Experimental results

Q: What melting point has been measured for Si (polycrystal)?
A: 1400 °C.

Task: give the experimental result for Cs2ZrCl6.
Answer: melting point 805 °C

Task: give the experimental result for Cu5InGe2Se8.
Answer: melting point 805 °C

Q: What melting point has been measured for MgAl2O4 (Fd-3m, spinel, approximate)?
A: 2135 °C.

Task: give the experimental result for CaAl4O7 (monoclinic).
Answer: melting point 1750 °C

Task: give the experimental result for BeB6.
Answer: melting point 2070 °C

Q: What melting point has been measured for Nb2O5?
A: 1511 °C.

Q: What melting point has been measured for Pb?
A: 327.77 °C.

Q: What melting point has been measured for Rb4CdCl6 (incongruent)?
A: 470 °C.

Task: give the experimental result for NpF6.
Answer: melting point 54.8 °C

Task: give the experimental result for BeAl2O4 (alexandrite, Cr-doped laser crystal).
Answer: melting point 1870 °C

Task: give the experimental result for InAs6S7Te3 (incongruent).
Answer: melting point 377 °C

Q: What melting point has been measured for Mo5Si3?
A: 2150 °C.

Task: give the experimental result for Na3AsO4(H2O)12.
Answer: melting point 86.3 °C

Q: What melting point has been measured for Sr2B2O5?
A: 1115 °C.

Task: give the experimental result for SiO2.
Answer: melting point 1715 °C

Task: give the experimental result for Na3PO4(H2O)12 (trigonal).
Answer: melting point 73.4 °C

Task: give the experimental result for CdCe2Se4 (I-43d, Th3P4 type, congruent).
Answer: melting point 1447 °C

Task: give the experimental result for PuI3.
Answer: melting point 780 °C

Q: What melting point has been measured for Na3PO4(H2O)12?
A: 70 °C.

Task: give the experimental result for Pt (Fm-3m, fcc).
Answer: melting point 1771 °C

Q: What melting point has been measured for TaC (face-centred cubic)?
A: 3877 °C.

Task: give the experimental result for CdCl2 (hexagonal).
Answer: melting point 568 °C

Q: What melting point has been measured for EuMg (incongruent (peritectic decomposition))?
A: 463 °C.

Q: What melting point has been measured for Ba3(AsO4)2?
A: 1600 °C.

Q: What melting point has been measured for SiO2 (β-cristobalite)?
A: 1727 °C.

Task: give the experimental result for Ca2Fe2O5 (incongruent).
Answer: melting point 1480 °C

Q: What melting point has been measured for MoO3 (rhombic (molybdite))?
A: 795 °C.

Q: What melting point has been measured for VS (approximate)?
A: 1899 °C.

Q: What melting point has been measured for Pt0.552Rh0.448?
A: 1927 °C.

Q: What melting point has been measured for MoS2 (molybdenite)?
A: 1750 °C.

Q: What melting point has been measured for Ag (cubic)?
A: 961 °C.